formula & method & unit cell \\
\hline
InPO4 (β-CrPO4 type) & experiment & a = 5.32 Å, c = 6.785 Å \\
Mn(OH)2 (P-3m1, brucite type) & experiment & c = 4.734 Å \\
Cd1.5PMo12O40(H2O)29 (Fd-3m, cubic, structure type B) & experiment & a = 23.13 Å \\
TiO2 (I41/amd, anatase, 531 K) & experiment & a = 3.788 Å, c = 9.534 Å \\
Zn(OH)1.5F0.5 (P-3m1, C6 type, disordered layer structure) & experiment & a = 3.19 Å, c = 4.65 Å \\
PbO (P4/nmm, litharge (red, α, B10 type)) & experiment & c = 5.01 Å \\
K(H3O)(UO2)(SiO4) (boltwoodite, twinned crystal) & experiment & a = 7.073 Å, b = 7.064 Å, c = 6.638 Å \\
SrRuO3 (pseudocubic, pseudocubic cell) & experiment & a = 3.93 Å \\
Nb0.8Tc0.2 (Im-3m, bcc) & experiment & a = 3.244 Å \\
Ni1.2Co0.8SiO4 (powder, olivine) & experiment & a = 4.747 Å, b = 10.207 Å, c = 5.959 Å \\
Ba0.8Nb5O8 (P4/m) & experiment & a = 6.608 Å, c = 4.107 Å \\
Tb2Ni10B5 (298 K) & experiment & a = 17.625 Å, b = 9.064 Å, c = 9.483 Å \\